Some typical values of the bandgap are 2.7 eV for zinc monoselenide (ZnSe) and 1.95 eV for Cu₂I₂Se₆.